Reported measurements

- Ge (maximum, for Sn, 573 K): solid solubility (lab-measured) 5e+20 per cm³